Reported measurements

Task: give the experimental result for Mg3As2 (cubic).
Answer: unit cell a = 12.355 Å

Task: give the experimental result for LuFeZn7O10 (R-3m, (1,7)-type).
Answer: unit cell a = 3.31 Å, c = 72.22 Å

Task: give the experimental result for Li3TaO4 (β (low-temperature)).
Answer: unit cell b = 8.5 Å

Q: What unit cell has been measured for WC?
A: a = 2.91 Å, c = 2.84 Å.

Task: give the experimental result for PbSb2O4 (tetragonal, PbO-rich limit of homogeneity range).
Answer: unit cell a = 8.36 Å, c = 5.92 Å

Q: What unit cell has been measured for BaFe18O27?
A: c = 32.8 Å.

Q: What unit cell has been measured for CaTeO3(H2O) (P21cn setting)?
A: a = 14.785 Å, b = 6.792 Å, c = 8.063 Å.

Q: What unit cell has been measured for AgAsMg (F-43m, MgAgAs type)?
A: a = 6.24 Å.